{"formula": "Fe2RhS4 (Fd-3m, spinel)", "source": "measured", "unit cell": "a = 9.87 Å"}
{"formula": "ICl2SbCl6 (tetragonal)", "source": "measured", "unit cell": "a = 6.98 Å, c = 24.2 Å"}
{"formula": "Kr (Fm-3m, fcc, very low temperature)", "source": "measured", "unit cell": "a = 5.67 Å"}
{"formula": "ZrC0.58 (Fm-3m, fcc (B1), Zr-rich phase boundary, quenched, 298 K)", "source": "measured", "unit cell": "a = 4.691 Å"}
{"formula": "BaSi2 (orthorhombic BaSi2 type)", "source": "measured", "unit cell": "c = 11.555 Å"}
{"formula": "LuB12 (Fm-3m, UB12 type)", "source": "measured", "unit cell": "a = 7.464 Å"}
{"formula": "PoO2 (high-temperature tetragonal)", "source": "measured", "unit cell": "a = 5.45 Å, c = 8.36 Å"}
{"formula": "Fe7C3 (orthorhombic)", "source": "measured", "unit cell": "a = 4.537 Å, b = 6.892 Å, c = 11.913 Å"}